Values from experiment

| compound | band gap [eV], experimental |
|---|---|
| Cu2O (Pn-3m, cuprite, direct, dipole-forbidden; yellow exciton series limit, exciton series in absorption) | 2.17 |
| Sn (α, 0 K) | 0.0 |
| GaSe | 2.1 |
| Al2O3 (sapphire) | 9.0 |
| CdSnAs2 (I-42d, chalcopyrite, 0 K) | 0.26 |
| GaAs (Cr-doped, semi-insulating) | 1.43 |
| BaZnGeSe4 (orthorhombic) | 2.46 |
| CuAlS2 | 3.45 |
| GaSb (0 K) | 0.81 |
| SbSI (film) | 1.96 |
| Gd2Ge3Se9 | 1.33 |
| CuInSe2 (I-42d, polycrystal, chalcopyrite, direct, photoacoustic spectroscopy, 300 K) | 1.05 |
| Cs2AgSb0.75Bi0.25Br6 (film) | 1.97 |
| Pb4V6O16(SeO3)3(H2O) (monoclinic) | 2.54 |
| B (β-rhombohedral) | 1.56 |
| CuInSSe (film, spray pyrolysis) | 1.2 |
| Mg2Sn (Fm-3m, CaF2 type) | 0.3 |
| Cu3SbSe4 (I-42m, stannite type, 298 K) | 0.3 |
| La0.5Na0.5TiO3 (perovskite) | 3.29 |
| ZnTe (direct) | 2.38 |
| RuSbTe (thermal gap, from data above 500 K, resistivity vs temperature) | 0.5 |
| ZnS (F-43m, zincblende, conduction-band minimum at Gamma, 298 K) | 3.68 |
| Ta2O5 (film, approximate value, anodic oxide) | 4.3 |
| ZnO (adamantine, 300 K) | 3.3 |